Measured properties

compound	resistivity (measured) [μΩ cm]
Zr (residual resistivity subtracted, 200 K)	26.1
Mo (electrical conductivity, 298 K)	5.05
U (293 K)	24.8
Ti (hexagonal)	41.7
RuO2 (P42/mnm, rutile)	50
Cu (DC)	1.673
La (α, dhcp, 293.15 K)	57
Pd (temperature-dependent part, residual resistivity subtracted, 70 K)	1.3
La2Mo2O7 (conductivity, along a, 300 K)	62500
Al3Mg2 (polycrystal, β, high residual resistivity, 39.2 uohm cm at 4 K, 300 K)	41.4
Ag (99.999% pure or purer, bulk, 500 K)	2.875
Mo (Im-3m, bcc, limit for highest purity, annealed, 273 K)	5
Pd0.47Cu0.53 (ordered state, composition approximate)	4
Co (conductivity, 373 K)	12
Mo (400 K)	8.02
Pd (face-centered cubic, 293 K)	10.54